Laboratory data

compound, source, vacancy migration energy [eV]
"KCl (free vacancy, for Cl)", experimental, 0.92
"KCl (for K, 873 to 998 K)", experimental, 0.78
"NaCl (extrinsic region, CdCl2 doped, for Na)", experimental, 0.77
"LiF (for Li, 673 to 973 K)", experimental, 0.73
"Au (monovacancy, recovery at low vacancy concentration, approximate)", experimental, 0.9
"KCl (anion diffusion activation energy minus half the Schottky energy, for Cl)", experimental, 0.9
Ta (bcc), experimental, 1.1
"NaBr (anion vacancy, for Br)", experimental, 1.25